Measured properties

formula	melting point (experimental) [K]
Sb (crystallisation temperature)	903.76
SnSe2	948